Si (at 600 nm, 298 K) | lab-measured | refractive index 3.95
Al (at 400 nm) | lab-measured | refractive index 0.4
SnO2 (P42/mnm, at 585 nm, cassiterite, along c) | lab-measured | refractive index 2.0972
KAlSi3O8 (P-1, at 589 nm, microcline, greatest principal value) | lab-measured | refractive index 1.528
ZnGeP2 (at 1064 nm, along c) | lab-measured | refractive index 3.2786
KEr(SO4)2(H2O)3.5 (at 589 nm, greatest principal value) | lab-measured | refractive index 1.544
Se (amorphous, at 1152 nm, 294 K) | lab-measured | refractive index 2.4969
Ag (film, at 650 nm, evaporated mirror coating) | lab-measured | refractive index 0.08
NaY(CO3)2(H2O)6 (at 589 nm, least principal value) | lab-measured | refractive index 1.48
CaMnSiO4 (Pnma, at 589 nm, glaucochroite, least principal value) | lab-measured | refractive index 1.686
LiNbO3 (at 633 nm, in the basal plane) | lab-measured | refractive index 2.29
BaTiO3 (at 500 nm, along c) | lab-measured | refractive index 2.4